Measured properties

By experiment, one obtains for Sr(NO3)2 a melting point of 605 °C.
Measurements on Fe (commercial ingot iron, typical value) yield a melting point of 1540 °C.